Values from experiment

NaCl (for Ni) by measurement -> diffusion prefactor D0 0.2 cm²/s
Cu (for Au, 673 to 1323 K) by measurement -> diffusion prefactor D0 0.03 cm²/s
Fe0.6Ni0.4 (γ, 0-0.1 wt% C, for C, 1123 to 1373 K) by measurement -> diffusion prefactor D0 0.2 cm²/s
Sn (for Au, along [100], 400 to 510 K) by measurement -> diffusion prefactor D0 0.16 cm²/s
Si (for Si, 1128 to 1661 K) by measurement -> diffusion prefactor D0 560 cm²/s
Ag (fcc, for Cu) by measurement -> diffusion prefactor D0 1.23 cm²/s
Fe0.75Pt0.25 (polycrystal, for Pt, 1053 to 1693 K) by measurement -> diffusion prefactor D0 1.17 cm²/s
Zr0.9564Sn0.0436 (for Sn, 1273 to 1523 K) by measurement -> diffusion prefactor D0 0.4 cm²/s
Fe (γ (fcc), interstitial diffusion, for C) by measurement -> diffusion prefactor D0 0.23 cm²/s
Ni0.5Zr0.5 (amorphous, below glass transition, for Ni) by measurement -> diffusion prefactor D0 0.0017 cm²/s
Fe (α, interdiffusion, 1.1 to 1.2 at% Mo, for Mo, 1203 to 1533 K) by measurement -> diffusion prefactor D0 3.47 cm²/s
SiO2 (amorphous, isotope 20Ne, for Ne, 673 to 1473 K) by measurement -> diffusion prefactor D0 0.000221 cm²/s